- Ge: bulk modulus (experimental) 75 GPa
- NaI: bulk modulus (experimental) 15 GPa
- Mn3Al2Si3O12 (powder, spessartine): bulk modulus (experimental) 172 GPa
- Fe2O3 (R-3c, haematite, with K' = 4.53, 298 K): bulk modulus (experimental) 222 GPa
- InP (F-43m, zincblende): bulk modulus (experimental) 72 GPa
- RuO2 (P42/mnm, rutile, K' assumed 4): bulk modulus (experimental) 270 GPa
- B2O3 (amorphous, adiabatic): bulk modulus (experimental) 13 GPa
- Mn3Al2Si3O12 (Ia-3d, spessartite, garnet, adiabatic, 95 mol% spessartite, 298 K): bulk modulus (experimental) 179 GPa
- ZnAl2O4 (Fd-3m, gahnite, adiabatic): bulk modulus (experimental) 208 GPa
- SiO2 (P42/mnm, stishovite, isothermal, Birch-Murnaghan fit with K' = 0.7): bulk modulus (experimental) 298 GPa
- CaSO4 (anhydrite, isotropic polycrystal average): bulk modulus (experimental) 56 GPa
- K (isothermal, 240 K): bulk modulus (experimental) 3.2 GPa
- MgO (isothermal, 298 K): bulk modulus (experimental) 163 GPa
- SiO2 (quartz, 298 K): bulk modulus (experimental) 39 GPa
- Ni: bulk modulus (experimental) 200 GPa
- NiO (earlier compressibility data with corrected pressure scale): bulk modulus (experimental) 170 GPa
- Ce: bulk modulus (experimental) 19 GPa
- Ir: bulk modulus (experimental) 360 GPa
- TiO2: bulk modulus (experimental) 215 GPa
- Ag2Al2Si3O10(H2O)2 (powder, natrolite, ambient phase below 0.88 GPa, N2 pressure medium, B' fixed at 4): bulk modulus (experimental) 42 GPa
- Mg0.988Si0.988Al0.024O3 (perovskite, K' fixed at 4): bulk modulus (experimental) 242 GPa
- Al2O3 (R-3c, corundum, adiabatic, 298 K): bulk modulus (experimental) 254 GPa
- SrCl2 (Fm-3m, fluorite, adiabatic, Hill average from single-crystal elastic constants, 298 K): bulk modulus (experimental) 37 GPa
- Sr (298 K): bulk modulus (experimental) 12 GPa
- CaF2 (adiabatic): bulk modulus (experimental) 84 GPa
- MgH2 (P42/mnm, rutile type): bulk modulus (experimental) 45 GPa
- Ag (approximate value): bulk modulus (experimental) 110 GPa
- Zr (isothermal, 100 K): bulk modulus (experimental) 97 GPa
- Au (Rydberg-Vinet fit, updated ruby pressure scale, 300 K): bulk modulus (experimental) 163 GPa
- LiH (7Li isotope, adiabatic, 298 K): bulk modulus (experimental) 32 GPa
- MgO (Fm-3m, periclase, isothermal, 1300 K): bulk modulus (experimental) 132 GPa
- YZn: bulk modulus (experimental) 62 GPa